[lab-measured] Pt (enthalpy of atomisation): cohesive energy = 565.7 kJ/mol
[lab-measured] Be (0 K): cohesive energy = 319.8 kJ/mol